Measured properties

Sb2S2.55Se0.45 (powder) | measured | unit cell a = 11.35 Å, b = 3.86 Å, c = 11.27 Å
Rb2ZnCl4 (phase IV, ferroelectric monoclinic, below 75 K) | measured | unit cell a = 27.439 Å, b = 7.201 Å, c = 12.542 Å
Ba(NH4)P3O9(H2O)1 | measured | unit cell a = 11.7 Å, b = 12.12 Å, c = 7.559 Å
Ta2B (tetragonal) | measured | unit cell c = 4.86 Å
LaCl3(H2O)7 (pseudomonoclinic A-centred cell, Z=4, 298 K) | measured | unit cell a = 9.32 Å
GdH2 (fcc) | measured | unit cell a = 5.303 Å
CeRh4Sb9Sn3 (Im-3, filled skutterudite) | measured | unit cell a = 9.268 Å
PrVO4 (I41/amd, ZrSiO4 type) | measured | unit cell c = 6.41 Å